Experimental results

By experiment, one obtains for NaClO4 (298 K) a standard entropy of 34 cal/(mol K).
By experiment, one obtains for SbI3 (R-3, BiI3 type, 298 K) a standard entropy of 51.5 cal/(mol K).